- Cu2Te (γ (orthorhombic), phase stable 593-638 K): unit cell (experimental) a = 4.5 Å, b = 7.8 Å